Measured properties

formula	unit cell (measured)
Sr4Y6(SiO4)6(OH)2 (P63/m, apatite)	a = 9.52 Å, c = 6.91 Å
NiAl (Pm-3m, CsCl type, phase in Cr-NiAl eutectic)	a = 2.89 Å
FeCo (Im-3m, wairauite)	a = 2.86 Å
NiMnSb (F-43m, C1b half-Heusler)	a = 5.903 Å
TiN (δ, cubic, stoichiometric composition)	a = 4.24 Å
Ta4.5Si (P63/mmc, hexagonal)	a = 6.105 Å, c = 4.918 Å
CeZn11 (body-centred tetragonal)	a = 10.66 Å, c = 6.86 Å
GaGeTe (rhombohedral)	a = 4.05 Å, c = 34.65 Å
RhAs2 (arsenopyrite, 298 K)	c = 6.15 Å
NaNbO3	a = 5.514 Å, b = 5.562 Å, c = 15.55 Å
Ti3Se4 (Cr3Se4 type)	c = 12.01 Å
LiNO3 (calcite type (NaNO3 structure), hexagonal cell, 524 K)	a = 4.729 Å, c = 15.577 Å
ZrAs (P63/mmc, hexagonal)	a = 3.8 Å, c = 12.87 Å
DyCrO3 (orthorhombic)	a = 5.268 Å
Sm2Fe17C2.2 (R-3m, Th2Zn17 type)	a = 8.75 Å, c = 12.57 Å
C3N4 (polycrystal, β, film on Si)	a = 6.28 Å, c = 2.37 Å